Laboratory data

Experiment gives PbWO4 (I41/a, powder, scheelite, along c, 303 K) a linear thermal expansion coefficient of 20 10⁻⁶/K. Experiment gives Ta (700 K) a linear thermal expansion coefficient of 7 10⁻⁶/K. Experiments find that Fe5C2 (along b, 96 to 301 K) has a linear thermal expansion coefficient of 5.9 10⁻⁶/K. Experiments find that C (graphite, highly oriented pyrolytic graphite, along c, 200 K) has a linear thermal expansion coefficient of 23 10⁻⁶/K. Experiment gives Cr2O3 (273 to 973 K) a linear thermal expansion coefficient of 7.9 10⁻⁶/K. Experiments find that Cu (typical value, 298 K) has a linear thermal expansion coefficient of 16 10⁻⁶/K. Experiments find that BeO (approximate) has a linear thermal expansion coefficient of 6 10⁻⁶/K. Experiment gives Pb5(VO4)3Cl (β, monoclinic apatite, along a, 1073 to 1173 K) a linear thermal expansion coefficient of 90 10⁻⁶/K.